When Al2O3 (α) is measured, the Vickers hardness is 2100 kgf/mm².
Researchers measured Mg80Y5Ni15 (amorphous) and found that its Vickers hardness is 224 kgf/mm².
Researchers measured B4C (HV0.2, 0.2 kgf load) and found that its Vickers hardness is 3500 kgf/mm².
When Cu3Sn (ε) is measured, the Vickers hardness is 343 kgf/mm².
When Ni (99.95% Ni+Co) is measured, the Vickers hardness is 60 kgf/mm².
Researchers measured GaAs (F-43m, sphalerite, square pyramid indenter) and found that its Vickers hardness is 700 kgf/mm².
When Pd0.472Cu0.528 is measured, the Vickers hardness is 120 kgf/mm².
When Ag (polycrystal, 99.97% purity, 673 K) is measured, the Vickers hardness is 17 kgf/mm².
Researchers measured Ag5Te3 (stuetzite, 30 g load, mean of natural mineral grains) and found that its Vickers hardness is 92.7 kgf/mm².
When Pt0.442Rh0.558 (298 K) is measured, the Vickers hardness is 130 kgf/mm².
Researchers measured Pt0.861Cu0.139 (quenched, disordered solid solution) and found that its Vickers hardness is 140 kgf/mm².
Researchers measured Mn0.55Zn0.37Fe2.08O4 (ceramic, hot-pressed, porosity below 0.1%, nominal composition) and found that its Vickers hardness is 650 kgf/mm².
Researchers measured Dy (298 K) and found that its Vickers hardness is 44 kgf/mm².
Researchers measured SiO2 (quartz) and found that its Vickers hardness is 900 kgf/mm².
Researchers measured WC (HV1, average value) and found that its Vickers hardness is 2400 kgf/mm².
Researchers measured Fe2B (approximate microhardness) and found that its Vickers hardness is 1500 kgf/mm².
Researchers measured TiB2 and found that its Vickers hardness is 2700 kgf/mm².
When Mg80Y10Cu10 (amorphous, metallic glass ribbon) is measured, the Vickers hardness is 218 kgf/mm².
Researchers measured Cu0.55Ni0.45 (polycrystal, cube-textured tape annealed at 1000 C, HV0.2) and found that its Vickers hardness is 76.5 kgf/mm².
Researchers measured Ti (polycrystal, α, commercially pure) and found that its Vickers hardness is 164.54 kgf/mm².
Researchers measured TiO2 (873 K) and found that its Vickers hardness is 250 kgf/mm².
When SiO2 (amorphous, fused silica) is measured, the Vickers hardness is 710 kgf/mm².
When Fe0.75Al0.05Si0.2 (Fm-3m, D03, annealed 100 h at 750 K) is measured, the Vickers hardness is 536 kgf/mm².
Researchers measured FeS (hexagonal, inclusion in steel) and found that its Vickers hardness is 240 kgf/mm².
When Mo2C ((0001) face, 1000 g load, 298 K) is measured, the Vickers hardness is 1450 kgf/mm².
Researchers measured Si3N4 (P31c, (001) face, α, HV 0.300) and found that its Vickers hardness is 2200 kgf/mm².
When Ag (polycrystal, annealed bulk) is measured, the Vickers hardness is 25 kgf/mm².
When TiB (film, boride layer grown by boriding the metal) is measured, the Vickers hardness is 2500 kgf/mm².
When W (polycrystal, 100 g load, swaged and annealed) is measured, the Vickers hardness is 392 kgf/mm².
When Al2O3 (ceramic, 500 g load, commercial cutting grade) is measured, the Vickers hardness is 2400 kgf/mm².
When Au (99.99% purity, 973 K) is measured, the Vickers hardness is 5 kgf/mm².
When Ag0.904Cd0.096 (soft state) is measured, the Vickers hardness is 36 kgf/mm².